Values from experiment

formula	density (lab-measured) [g/cm³]
NiSi2	4.84
(NH4)2CrF5(H2O)6 (C2/c)	1.7
Ca0.15Fe0.85SiO3 (pyroxferroite, specific gravity of mineral)	3.7
BeAl2O4 (alexandrite (chrysoberyl), Cr-doped)	3.69